Laboratory data

compound, source, diffusion prefactor D0 [cm²/s]
"Cu9S5 (digenite, for Cu)", measured, 0.036